Laboratory data

## Cu4CoGe2S7 (monoclinic)
Lab-measured results
monoclinic angle β: 98.668 °

## KAl2(Si3Al)O10(OH)2 (muscovite)
Lab-measured results
monoclinic angle β: 95.5 °